Reported measurements

Task: give the experimental result for TiO2 (Pbca, brookite, shortest of the distorted octahedron's distances, for Ti-O).
Answer: bond length 1.87 Å

Task: give the experimental result for VSe2 (CdX2 type, for V-Se).
Answer: bond length 2.492 Å

Q: What bond length has been measured for V7S8 (P3221, eliopoulosite, mean of V1 octahedron, natural crystal with minor Ni, Fe, for V-S)?
A: 2.413 Å.

Task: give the experimental result for Na2CuF4 (distorted Na2MnCl4 type, 4 short bonds of distorted octahedron, for Cu-F).
Answer: bond length 1.91 Å

Q: What bond length has been measured for SbBr3 (intramolecular bond in molecular crystal, for Sb-Br)?
A: 2.5 Å.

Q: What bond length has been measured for Tl2Ba2CuO6 (I4/mmm, tetragonal Tl-2201, for Tl-O, 298 K)?
A: 1.995 Å.

Task: give the experimental result for Tl2Mo6Se6 (P63/m, shortest Mo-Se, for Mo-Se).
Answer: bond length 2.611 Å

Task: give the experimental result for U (A20, for U-U).
Answer: bond length 2.77 Å

Q: What bond length has been measured for LiCl (Fm-3m, NaCl structure, half the experimental lattice constant, for Li-Cl)?
A: 2.56 Å.

Q: What bond length has been measured for InN (for In-N)?
A: 2.13 Å.

Q: What bond length has been measured for ThSiO4 (thorite, mean over SiO4 tetrahedron, for Si-O)?
A: 1.635 Å.

Task: give the experimental result for RbCl (Fm-3m, NaCl type, for Rb-Cl).
Answer: bond length 3.27 Å